Experimental results

Nb3Al (A15, for Nb-Al) | measured | bond length 2.9 Å
Ca4GdO(BO3)3 (Cm, shortest, B(1)-O(5) and B(2)-O(3), for B-O) | measured | bond length 1.372 Å
ReNCl4 (for Re-Cl) | measured | bond length 2.27 Å
Cu5FeS4 (bornite, shortest of several, for Cu-S) | measured | bond length 2.27 Å
Ag2SO3 (P21/c, for S-O) | measured | bond length 1.52 Å
TiO2 (I41/amd, anatase, for Ti-O) | measured | bond length 1.94 Å
EuPt4Ge12 (Im-3, filled skutterudite, for Pt-Ge) | measured | bond length 2.4899 Å
TiO2 (Pbca, brookite, Ti-O(Ic) bond, for Ti-O, 298 K) | measured | bond length 1.999 Å
Y(OH)2Cl (P21/m, 1s monoclinic Ln(OH)2Cl type, shortest Y-O distance, equatorial, for Y-O) | measured | bond length 2.31 Å
Nd0.5Ca0.5MnO3 (short in-plane bond, charge-ordered state, for Mn-O, along [110], 10 K) | measured | bond length 1.921 Å
Ca3Al2(SiO4)3 (Ia-3d, garnet, for Al-O) | measured | bond length 1.93 Å
Ti(ClO4)4 (C2/c, monoclinic, shortest, terminal O, for Cl-O, 173 K) | measured | bond length 1.38 Å
TiS2 (P-3m1, CdI2 type, for Ti-S) | measured | bond length 2.429 Å
CaMgSi2O6 (C2/c, diopside, Mg-O(1) bond, longer pair, for Mg-O) | measured | bond length 2.12 Å
Li (P63/mmc, α, hcp (A3), for Li-Li, 78 K) | measured | bond length 3.111 Å
Co2SiO4 (olivine, mean of six, M1 site, for Co-O) | measured | bond length 2.119 Å